Laboratory data

When TiO2 (rutile, isotropic polycrystalline average) is measured, the bulk modulus is 217.1 GPa.

Researchers measured Pb (300 K) and found that its bulk modulus is 43 GPa.